Experimental results

Q: What heat of fusion has been measured for As4O6 (monoclinic)?
A: 45.2 kJ/mol.

Q: What heat of fusion has been measured for Mg (enthalpy term of linear free energy of melting)?
A: 8.95 kJ/mol.

Q: What heat of fusion has been measured for PbO?
A: 25.52 kJ/mol.

Task: give the experimental result for Mg (hcp).
Answer: heat of fusion 8.7 kJ/mol

Q: What heat of fusion has been measured for LuF3?
A: 29.3 kJ/mol.

Task: give the experimental result for Mg2Pb (Fm-3m, fluorite type).
Answer: heat of fusion 40.5 kJ/mol

Task: give the experimental result for CdSe.
Answer: heat of fusion 44.8 kJ/mol

Q: What heat of fusion has been measured for BaCl2?
A: 15.98 kJ/mol.